Laboratory data

| composition | monoclinic angle β [°], measured |
|---|---|
| Cs2Pd3Se4 (monoclinic, Cs2Pd3S4 type) | 120.41 |
| CoRh2Se4 (Cr3S4 type, 298 K) | 92.15 |
| (NH4)2S2O3 | 94.6 |
| Li4P4O12(H2O)5 | 127.32 |
| Mg2(CO3)(OH)2(H2O)3 (artinite) | 99.16 |
| Cs2SnAs2Se9 (monoclinic) | 115.86 |
| K2(UO2)2O3 | 109.7 |
| Mn5C2 (monoclinic) | 97.75 |
| Ni3Sn4 | 105.5 |
| V2O5(H2O)3 (navajoite) | 97 |
| NSSb2F11 (293 K) | 91.89 |
| Rb2Zn(H2O)6(SeO4)2 (monoclinic) | 105.19 |
| IrHo3I3 (293 K) | 94.99 |
| TlSb2F7 (monoclinic) | 97.72 |
| ThB2O5 (monoclinic) | 101.47 |
| Fe0.5Mn0.5WO4 (wolframite) | 90.57 |